- Cu2O (298.15 K): heat capacity (measured) 62.6 J/(mol K)
- P (yellow, 298 K): heat capacity (measured) 23.22 J/(mol K)
- Se (γ, 298 K): heat capacity (measured) 25 J/(mol K)
- Ca(NO3)2(H2O)4 (solid): heat capacity (measured) 344 J/(mol K)
- Pb (298 K): heat capacity (measured) 26.67 J/(mol K)
- Sn (white, mean over 0-100 C, 273 to 373 K): heat capacity (measured) 27.3 J/(mol K)
- ZrO2 (corrected for impurities, 295 K): heat capacity (measured) 55.53 J/(mol K)
- S (at about 50 C, 323 K): heat capacity (measured) 24.1 J/(mol K)
- MnO2 (298 K): heat capacity (measured) 54.22 J/(mol K)
- NaAlSi3O8 (analbite, 298 K): heat capacity (measured) 204.81 J/(mol K)
- HgS (red, 298.15 K): heat capacity (measured) 50.2 J/(mol K)
- VCl2 (298 K): heat capacity (measured) 72.22 J/(mol K)
- Ru (273 K): heat capacity (measured) 23.3 J/(mol K)
- C (amorphous, 293 K): heat capacity (measured) 10.1 J/(mol K)
- B (298 K): heat capacity (measured) 11.87 J/(mol K)
- SnS (Pnma, B29, 298.15 K): heat capacity (measured) 49.3 J/(mol K)
- Tl (293 to 373 K): heat capacity (measured) 28.2 J/(mol K)
- SiO2 (α-quartz, 298 K): heat capacity (measured) 43.8 J/(mol K)
- Al (Fm-3m, fcc, 273 K): heat capacity (measured) 23.7 J/(mol K)
- Zn (hcp, 298 K): heat capacity (measured) 25.5 J/(mol K)
- MgSiO3 (clinoenstatite, 298 K): heat capacity (measured) 82.12 J/(mol K)
- CsHF2 (302.74 K): heat capacity (measured) 88.56 J/(mol K)
- Na2U2O7 (powder, 298.15 K): heat capacity (measured) 227.3 J/(mol K)
- BaTiO3: heat capacity (measured) 110 J/(mol K)
- Pt (Fm-3m, fcc, 293 K): heat capacity (measured) 26.1 J/(mol K)
- SrO (298 K): heat capacity (measured) 45 J/(mol K)
- NaBr (Fm-3m, B1, 298 K): heat capacity (measured) 52.3 J/(mol K)
- FeS (pyrrhotite-α, 298 K): heat capacity (measured) 50.54 J/(mol K)
- Ge (300 K): heat capacity (measured) 22.5 J/(mol K)
- SiC (polycrystal, CVD material): heat capacity (measured) 28 J/(mol K)
- CoI2 (298.15 K): heat capacity (measured) 75.7 J/(mol K)
- H2O (ice, 273 K): heat capacity (measured) 36.2 J/(mol K)